Measured properties

| compound | magnetic order, lab-measured |
|---|---|
| Ni3Co (Fm-3m, fcc, atomically disordered) | ferromagnetic |
| EuTiO3 (cubic perovskite) | antiferromagnetic |
| KFe3(SO4)2(OH)6 (R-3m, jarosite, planar q=0 120° structure, k=(0,0,3/2), low temperature) | antiferromagnetic |
| BiFeO3 (cycloidal spin structure) | antiferromagnetic |
| RbFeCl3(H2O)2 (canted, zero field, below ordering temperature) | antiferromagnetic |
| Co2TiAl | ferromagnetic |
| Ba14MnSb11 (Ca14AlSb11 type) | ferromagnetic |
| Cr2Te3 (NiAs type with ordered Cr vacancies) | ferromagnetic |